Reported measurements

Experiments find that MgFeNbO5 (pseudobrookite, Cmcm setting, along a, 293 to 793 K) has a linear thermal expansion coefficient of 2.1 10⁻⁶/K.

Experiment gives NH4H2AsO4 (KDP type, mean over the temperature range investigated, in the basal plane) a linear thermal expansion coefficient of 22.3 10⁻⁶/K.

Experiments find that CuInSe2 (along c) has a linear thermal expansion coefficient of 8.6 10⁻⁶/K.

Experiments find that Al2O3 (ceramic, commercial ceramic, density 3.9 g/cm3, 293 to 373 K) has a linear thermal expansion coefficient of 5.1 10⁻⁶/K.

Experiments find that Y (along c, 297 K) has a linear thermal expansion coefficient of 19.7 10⁻⁶/K.

Experiments find that Zr2P2O9 (along b, 298 to 873 K) has a linear thermal expansion coefficient of -5 10⁻⁶/K.

Experiment gives Si (approximate) a linear thermal expansion coefficient of 3 10⁻⁶/K.

Experiment gives S (75 K) a linear thermal expansion coefficient of 36 10⁻⁶/K.

Experiment gives HgTe (F-43m, zincblende, approximate mean of scattered results, 77 to 300 K) a linear thermal expansion coefficient of 4 10⁻⁶/K.

Experiments find that SiO2 (α-quartz, mean over range, along c, 273 to 673 K) has a linear thermal expansion coefficient of 10.5 10⁻⁶/K.

Experiments find that W (approximate value, wire) has a linear thermal expansion coefficient of 5 10⁻⁶/K.

Experiment gives Al (350 K) a linear thermal expansion coefficient of 24 10⁻⁶/K.